Experiment gives Fe3(PO4)2(H2O)8 (vivianite) a unit cell of a = 10.06 Å, b = 13.41 Å, c = 4.7 Å. Experiments find that Ca3Co4O9 has a unit cell of a = 4.82 Å, c = 10.86 Å. Experiments find that YTiO3 (orthorhombic) has a unit cell of a = 5.34 Å, b = 5.67 Å, c = 7.62 Å. Experiments find that Li2SnTeO6 (orthorhombic) has a unit cell of a = 5.19 Å, b = 4.93 Å, c = 8.51 Å. Experiment gives Bi2O3 (bismite) a unit cell of a = 7.48 Å, b = 8.14 Å, c = 5.83 Å. Experiments find that GeSe0.825Te0.175 (hexagonal, 533 K) has a unit cell of a = 3.81 Å, c = 15.64 Å. Experiment gives Co2.69Fe0.31O4 (Fd-3m, spinel, Co-rich phase after spinodal decomposition, composition from Vegard's law, 298 K) a unit cell of a = 8.13 Å. Experiment gives LiMo8O10 (I41md) a unit cell of a = 5.85 Å, c = 24.78 Å. Experiments find that Al2O3 (chi) has a unit cell of a = 5.56 Å, c = 13.44 Å. Experiment gives Na2Nb3S6 (P63/mmc, powder, LiNbS2 type) a unit cell of a = 3.37 Å, c = 14.52 Å. Experiments find that Rb2WCl6 (Fm-3m, powder, K2PtCl6 type) has a unit cell of a = 10 Å. Experiments find that Cu2GeSe3 (tetragonal) has a unit cell of c = 10.97 Å. Experiments find that TlCuF3 (powder, tetragonal distorted perovskite, larger tetragonal cell, 298 K) has a unit cell of a = 6.08 Å, c = 7.87 Å. Experiment gives GaN (film, hexagonal, epitaxial on (0001) sapphire with AlN buffer, 298 K) a unit cell of c = 5.19 Å. Experiments find that Pb(UO2)(TeO3)2 (moctezumite) has a unit cell of a = 7.81 Å, b = 7.06 Å, c = 13.78 Å. Experiments find that Eu(OH)2Cl (1s monoclinic) has a unit cell of c = 6.72 Å. Experiment gives CuDy3SnS7 (hexagonal) a unit cell of c = 6.17 Å. Experiment gives FeGe2 (I4/mcm, CuAl2 type) a unit cell of a = 5.91 Å, c = 4.95 Å. Experiment gives Zn0.94Fe0.06O (P63mc, powder, wurtzite) a unit cell of c = 5.22 Å. Experiment gives NiCo2S4 (Fd-3m, spinel) a unit cell of a = 9.38 Å. Experiments find that Lu2Fe3O7 (P63/mmc, (2,1)-type) has a unit cell of a = 3.46 Å. Experiment gives PrSn3 (293 K) a unit cell of a = 4.72 Å. Experiment gives CsSr(N3)3 a unit cell of a = 9.17 Å, b = 10.17 Å, c = 9.01 Å. Experiment gives Ta5Si3 (tetragonal, high-temperature) a unit cell of a = 9.88 Å, c = 5.06 Å.